Experimental results

As measured, CrO3 (film, at 564 nm) is found to have a refractive index of 1.874. InAs (at 632 nm, 298 K) was studied experimentally, and its refractive index equals 4. Fe5(OH)2(PO4)4(H2O)2 (at 589 nm, greatest principal value) was studied experimentally, and its refractive index equals 1.812. As measured, Al2O3 (sapphire) is found to have a refractive index of 1.78. As measured, Ca6Si6O17(OH)2 (P2/c, at 589 nm, xonotlite, middle principal value) is found to have a refractive index of 1.583. As measured, As2O3 (monoclinic, least principal value) is found to have a refractive index of 1.87. As measured, LiNbO3 (at 589.3 nm, 5 mol% MgO-doped, congruent melt, Li/Nb = 0.946, in the basal plane) is found to have a refractive index of 2.2945. Al2SiO5 (P-1, at 589 nm, kyanite, middle principal value) was studied experimentally, and its refractive index equals 1.7272. As measured, Ca5(AsO3OH)2(AsO4)2(H2O)9 (P-1, at 589 nm, ferrarisite, least principal value) is found to have a refractive index of 1.562. MgSeO4(H2O)6 (at 486 nm, middle principal value) was studied experimentally, and its refractive index equals 1.4965. As measured, Ta2O5 (amorphous, film, at 550 nm, substrate at 250 C) is found to have a refractive index of 2.16. As measured, BeAl2O4 (at 589 nm, chrysoberyl, greatest principal value) is found to have a refractive index of 1.75. As measured, NH4H2PO4 (at 500 nm, relative to vacuum, in the basal plane, 298 K) is found to have a refractive index of 1.5303. (NH4)2(UO2)(NO3)4(H2O)2 (at 589 nm, least principal value) was studied experimentally, and its refractive index equals 1.508. As measured, CuAl6(PO4)4(OH)8(H2O)4 (at 589 nm, turquoise, middle principal value, 298 K) is found to have a refractive index of 1.62. SiO2 (at 589 nm, high-temperature quartz, mean index) was studied experimentally, and its refractive index equals 1.535. Ca4O3Cl2(H2O)15 (at 589 nm, greatest principal value) was studied experimentally, and its refractive index equals 1.543. As measured, NH4ZnF3 (at 589 nm, along c) is found to have a refractive index of 1.481. As measured, K2Ni(SO4)2(H2O)6 (at 656 nm, middle principal value) is found to have a refractive index of 1.4893. As measured, K2Mg(CO3)2(H2O)4 (P21/c, at 589 nm, baylissite, least principal value) is found to have a refractive index of 1.465. (NH4)2Mg(SO4)2(H2O)6 (at 656.3 nm, boussingaultite, middle principal value) was studied experimentally, and its refractive index equals 1.4705. CuInS2 (at 1500 nm, in the basal plane, 298 K) was studied experimentally, and its refractive index equals 2.6267. As measured, (NH4)3UO2F5 (at 589 nm, anisotropic crystal) is found to have a refractive index of 1.495. NH4HSO4 (at 589 nm, orthorhombic, middle principal value) was studied experimentally, and its refractive index equals 1.473. MgF2 (at 220 nm) was studied experimentally, and its refractive index equals 1.413. CaCO3 (R-3c, at 486.1 nm, calcite, in the basal plane, 291 K) was studied experimentally, and its refractive index equals 1.6678. As measured, AgBr (at 13000 nm, face centered cubic) is found to have a refractive index of 2.16. As measured, Na4ZrSi6O15(OH)2(H2O) (Pnc2, at 589 nm, terskite, middle principal value) is found to have a refractive index of 1.582. As measured, MgGa2O4 (Fd-3m, at 800 nm, spinel) is found to have a refractive index of 1.869. (NH4)(UO2)(PO4)(H2O)3 (at 589 nm, uramphite, single index given) was studied experimentally, and its refractive index equals 1.585. PbF2 (film, at 1545 nm) was studied experimentally, and its refractive index equals 1.742. Pt(NH3)2(NO2)2BrCl (isomer with NH3 trans to NO2, least principal value) was studied experimentally, and its refractive index equals 1.782.